{"formula": "Ag3CuS2 (I41/amd, jalpaite, 25 g load)", "source": "measured", "Vickers hardness [kgf/mm²]": 29}
{"formula": "TaC (fcc metal sublattice)", "source": "measured", "Vickers hardness [kgf/mm²]": 1550}
{"formula": "SnO2 (cassiterite, natural mineral, mean of reported values)", "source": "measured", "Vickers hardness [kgf/mm²]": 1201}
{"formula": "TiB2 (film, boride layer grown by boriding the metal)", "source": "measured", "Vickers hardness [kgf/mm²]": 3370}